Experimental results

Researchers measured Sn (mean over range, 292 to 372 K) and found that its heat capacity is 27.4 J/(mol K).